Laboratory data

When CdCrF5 (incongruent) is measured, the melting point is 838 °C.
When (PNClF)4 is measured, the melting point is -25 °C.
When ZrS2 (approximate) is measured, the melting point is 1450 °C.
Researchers measured Cs2TaCl6 (β) and found that its melting point is 796 °C.
Researchers measured Zr (bcc) and found that its melting point is 1845 °C.
Researchers measured Ga2O3 and found that its melting point is 1795 °C.
When Co (fcc) is measured, the melting point is 1495 °C.
When SnI4 is measured, the melting point is 140 °C.
When CaO (Fm-3m, B1) is measured, the melting point is 2927 °C.
When InP is measured, the melting point is 1060 °C.
When COF2 is measured, the melting point is -111 °C.
When LiBH4 is measured, the melting point is 275 °C.
When Ni3Sn2 (P63/mmc, HT, InNi2 type, congruent) is measured, the melting point is 1280 °C.
Researchers measured GaBr3 (orthorhombic) and found that its melting point is 123 °C.
Researchers measured SiBrF3 and found that its melting point is -70.5 °C.
Researchers measured Mg(ClO3)2(H2O)6 and found that its melting point is 35 °C.
Researchers measured MoSi2 (I4/mmm, C11b) and found that its melting point is 2080 °C.
Researchers measured NO2 (solid) and found that its melting point is -9 °C.
Researchers measured NbC (cubic, maximum of the carbide's melting curve) and found that its melting point is 3500 °C.
When CrB2 (hexagonal) is measured, the melting point is 2188 °C.
Researchers measured Gd2O3 and found that its melting point is 2340 °C.
When GaI3 is measured, the melting point is 210 °C.
When IF5 is measured, the melting point is 8 °C.
When CsPbBi3S6 (hexagonal) is measured, the melting point is 726 °C.